Researchers measured CuCl (F-43m, zincblende) and found that its static permittivity is 7.
Researchers measured Ca5Nb2Ti0.2Zr0.8O12 (ceramic, at microwave frequency) and found that its static permittivity is 34.
Researchers measured Al2O3 (α, in the basal plane) and found that its static permittivity is 9.34.
When Ba(Yb0.5Nb0.5)O3 (ceramic, microwave frequency) is measured, the static permittivity is 36.
When Pb5(PO4)3Cl (pyromorphite, at 75 cm wavelength (about 400 MHz)) is measured, the static permittivity is 47.5.
Researchers measured BaTiO3 (tetragonal, small-signal, approximate, in the basal plane, 298 K) and found that its static permittivity is 5000.
When GdAlO3 (ceramic, perovskite, at microwave frequency) is measured, the static permittivity is 18.
When Al2O3 (ceramic, 99% alumina, at 1 MHz) is measured, the static permittivity is 10.
When BaTiO3 (film, at 1 kHz, polycrystalline film) is measured, the static permittivity is 140.
Researchers measured Li2GeO3 (along a) and found that its static permittivity is 7.1.
When NaClO3 (at 1 kHz, constant stress, 301 K) is measured, the static permittivity is 5.76.
Researchers measured Ca2Nb2O7 (approximate, at 50 MHz, 298 K) and found that its static permittivity is 45.